Reported measurements

SiO2 (amorphous, at 546.1 nm, fused silica) | experimental | refractive index 1.4601
MgGeO3 (at 589 nm, greatest principal value) | experimental | refractive index 1.759
PbSbO2Cl (Cmcm, at 671 nm, nadorite, greatest principal value) | experimental | refractive index 2.4
Yb2O3 (at 589 nm, B-type, only one index listed) | experimental | refractive index 2
KFe2(PO4)2(OH)(H2O)2 (at 589 nm, leucophosphite, greatest principal value) | experimental | refractive index 1.739
KAl2(AlSi3O10)(OH)2 (at 611 nm, muscovite, fast ray, 48.68 um thick sheet) | experimental | refractive index 1.594
Gd2SiO5 | experimental | refractive index 1.9
BaF2 (at 10300 nm, thin-film databook value) | experimental | refractive index 1.4